Gap
- Ta2Re3: 0 eV
- RhW: 0 eV